HgCl2 | measured | static permittivity 6.52
GaAs0.65Sb0.35 (film, 77 K) | measured | static permittivity 12.1
Sr(Eu0.5Ta0.5)O3 (ceramic, perovskite, microwave frequency) | measured | static permittivity 30
ThO2 (bulk material) | measured | static permittivity 18.6
BeO (ceramic, 99.5% BeO ceramic, at 10 GHz) | measured | static permittivity 6.8
BN (at 100 Hz, 603 K) | measured | static permittivity 4.4
K0.7Na0.3Ba2Nb5O15 (along c, 298 K) | measured | static permittivity 47
C (diamond, at 1.6 MHz) | measured | static permittivity 5.68
Pr0.95Gd0.05TiNbO6 (ceramic, microwave frequency) | measured | static permittivity 52
Pb3MgNb2O9 (perovskite, relaxor, weak field, 298 K) | measured | static permittivity 8500
AgTa0.57Nb0.43O3 (ceramic, at microwave frequency) | measured | static permittivity 380
SnS (along a, 298 K) | measured | static permittivity 32
KNO3 (at 0.2 MHz, 293 K) | measured | static permittivity 4.37
Al2O3 (film, deposited tunnel barrier oxide) | measured | static permittivity 9.03
CuFe2O4 (at 6.6 cm wavelength, slowly cooled, 298 K) | measured | static permittivity 8.65
Ba3NiTa2O9 (ceramic, at 7 GHz) | measured | static permittivity 23
Ba(Tb0.5Nb0.5)O3 (complex perovskite, at microwave frequencies) | measured | static permittivity 39
LaAlO3 (77 K) | measured | static permittivity 23.4
Bi0.5Pb0.5Dy0.1Fe0.4Ti0.5O3 (ceramic, tetragonal perovskite, at 100 kHz, 298 K) | measured | static permittivity 192.26
LiNbO3 (constant strain (clamped), along c) | measured | static permittivity 26.7
Al2O3 (ceramic, at 9368 MHz, 99.5% alumina, bulk density 3.85 g/cm3) | measured | static permittivity 9.6
LiIO3 (point group 6, clamped, in the basal plane) | measured | static permittivity 8
K2SO4 (Pnma, arcanite, orthorhombic, at 400 MHz) | measured | static permittivity 6.3
Te (along c, 298 K) | measured | static permittivity 54